Experimental results

[experimental] FePO4(H2O)2 (Pbca, strengite, calculated from X-ray cell): density = 2.9 g/cm³
[experimental] Pd3HgTe3 (temagamite, synthetic, measured): density = 9.5 g/cm³
[experimental] BN (cubic β-BN): density = 3.45 g/cm³
[experimental] CaV6O16(H2O)3 (metahewettite): density = 2.94 g/cm³